- LiTaO3 (above the Curie temperature, along c): linear thermal expansion coefficient (experimental) 5.7 10⁻⁶/K
- Al (373 K): linear thermal expansion coefficient (experimental) 24 10⁻⁶/K
- PrBaCoFeO5 (double perovskite, oxygen content 5+delta): linear thermal expansion coefficient (experimental) 21 10⁻⁶/K
- TbB12: linear thermal expansion coefficient (experimental) 3.2 10⁻⁶/K